Reported measurements

CsNH2 | lab-measured | melting point 262 °C